Laboratory data

In the laboratory, NpOS (tetragonal) shows a density of 9.71 g/cm³. In the laboratory, Na0.18Ca0.82Al1.82Si2.18O8 (anorthite) shows a density of 2.754 g/cm³. According to lab measurements, NaBrO3 (powder, cubic, 301 K) has a density of 3.321 g/cm³. In the laboratory, SrAl2(CO3)2(OH)4(H2O) (Pnma, strontiodresserite, measured specific gravity) shows a density of 2.71 g/cm³. In the laboratory, CsBH4 shows a density of 2.42 g/cm³. According to lab measurements, Ca3Al2Si3O12 (grossular) has a density of 3.53 g/cm³. According to lab measurements, ZrO2 (ceramic, tetragonal, guideline value, technical ceramic) has a density of 6.1 g/cm³. In the laboratory, La (Fm-3m, β, fcc, 598 K) shows a density of 6.19 g/cm³. According to lab measurements, In18Sn7S34 (orthorhombic, experimental density) has a density of 5.05 g/cm³. In the laboratory, PtAs2 (sperrylite, specific gravity, natural mineral, 298 K) shows a density of 10.58 g/cm³. According to lab measurements, MnWO4 (P2/c, huebnerite) has a density of 7.1 g/cm³. According to lab measurements, As (yellow (gamma), cubic) has a density of 2.026 g/cm³. In the laboratory, TlDySe2 (monoclinic) shows a density of 7.36 g/cm³. According to lab measurements, KHg2 (Imma, α, KHg2 type, orthorhombic) has a density of 7.95 g/cm³. According to lab measurements, TiF3 (hexagonal, 298 K) has a density of 2.98 g/cm³. In the laboratory, KNO3AgNO3 (monoclinic) shows a density of 3.219 g/cm³.